compound, source, unit cell
"Sr3Lu(PO4)3 (I-43d, powder, eulytite)", lab-measured, a = 10.091 Å
Gd2TeO6 (hexagonal), lab-measured, "a = 10.6 Å, c = 10.05 Å"